Measured properties

## TiO2 (P42/mnm, rutile, along a)
Measured results
thermal conductivity: 9.3 W/(m K)

## MgO (smoothed by polynomial fit, 1200 K)
Measured results
thermal conductivity: 9.116 W/(m K)

## Pb
Measured results
thermal conductivity: 34.9 W/(m K)

## Si3N4 (ceramic, reaction-bonded, gas pressure sintered with Y2O3-MgO additives)
Measured results
thermal conductivity: 98.52 W/(m K)

## Si3N4 (β, individual grain in sintered ceramic, along a)
Measured results
thermal conductivity: 69 W/(m K)

## BN (cubic, 300 K)
Measured results
thermal conductivity: 749 W/(m K)

## KCl (Fm-3m, NaCl type)
Measured results
thermal conductivity: 6.69 W/(m K)

## Bi2Te3 (along c)
Measured results
thermal conductivity: 1.29 W/(m K)

## SiO2 (quartz, in the basal plane, 273 K)
Measured results
thermal conductivity: 7.21 W/(m K)

## Nb2Be17 (1033 K)
Measured results
thermal conductivity: 32.6 W/(m K)

## NaNO2 (298 K)
Measured results
thermal conductivity: 2.2 W/(m K)

## Al2O3 (ruby, ruby laser crystal)
Measured results
thermal conductivity: 32 W/(m K)

## B4C (ceramic, pressed and sintered, 300 K)
Measured results
thermal conductivity: 28 W/(m K)

## Cu (oxygen-free, 99.95% Cu, 293 to 373 K)
Measured results
thermal conductivity: 397 W/(m K)

## CaLa2S4 (I-43d, 500 K)
Measured results
thermal conductivity: 1.5 W/(m K)

## Y3Sc2Ga3O12 (Ia-3d, garnet, lightly Cr,Nd-doped, 300 K)
Measured results
thermal conductivity: 7.9 W/(m K)